SrCu2O2
Bandgap: 3.3 eV

SrFe4As12
Bandgap: 0 eV